{"formula": "PtS (cooperite, tetragonal)", "source": "measured", "unit cell": "a = 3.47 Å, c = 6.11 Å"}
{"formula": "Ni5P2 (LT, as-cast multiphase sample, about 1 at.% Sn)", "source": "measured", "unit cell": "a = 6.623 Å, c = 12.252 Å"}
{"formula": "BeO (P63mc, wurtzite)", "source": "measured", "unit cell": "a = 2.694 Å, c = 4.392 Å"}
{"formula": "PdSc (Pm-3m, CsCl type)", "source": "measured", "unit cell": "a = 3.283 Å"}